Laboratory data

- AgIn5S8 (spinel, direct, 300 K): optical gap (measured) 1.7 eV
- WSe2 (bulk, indirect, 298 K): optical gap (measured) 1.2 eV
- CdGeAs2 (photon energy where absorption coefficient is 100 cm-1, 298 K): optical gap (measured) 0.6 eV
- Cu19.9In26.17Ga4.40Se49.53 (film, direct-gap plot, deposited at 300 °C, transmittance Tauc plot): optical gap (measured) 1.1 eV
- SnO2 (film, as-deposited magnetron sputtered, nanocrystalline (4 nm), 15.5% porosity, nominally SnOx, optical transmission): optical gap (measured) 4.0 eV
- ZnO (P63mc, film, 1.5e+19 carriers per cm³, wurtzite, direct, undoped, nanocrystalline, Tauc plot): optical gap (measured) 3.3 eV
- Ga2O3 (C2/m, 4.5e+18 carriers per cm³, β, Sn-doped, n-type, (-201) wafer, optical): optical gap (measured) 4.7 eV
- SrSnO3 (film, perovskite, direct, polycrystalline film on silica, UV-vis Tauc plot, 298 K): optical gap (measured) 4.2 eV
- CaIn2S4 (powder, direct, hydrothermal microspheres, UV-Vis DRS Tauc plot): optical gap (measured) 2.0 eV
- ZnO (film, ALD at 125 °C, Tauc plot): optical gap (measured) 3.3 eV
- TaON (powder, from absorption onset wavelength, diffuse reflectance): optical gap (measured) 2.5 eV
- Li2WO4 (direct-transition Tauc fit, Kubelka-Munk Tauc plot): optical gap (measured) 4.1 eV
- V2O5 (powder, shcherbinaite, diffuse reflectance): optical gap (measured) 2.3 eV
- Ga2O3 (mostly optical values, may exceed electronic gap): optical gap (measured) 4.6 eV
- RuS2 (Pa-3, pyrite): optical gap (measured) 1.8 eV
- Y2O3: optical gap (measured) 5.5 eV